Experimental results

composition	unit cell (lab-measured)
MnP4 (triclinic 2-layer (2L), 298 K)	a = 5.86 Å
Ni2In3 (P-3m1, δ', D5_13)	a = 4.39 Å, c = 5.3 Å
Lu (293 K)	a = 3.5 Å, c = 5.5 Å
Al(OH)3 (nordstrandite, triclinic cell)	a = 8.75 Å, b = 5.07 Å, c = 10.24 Å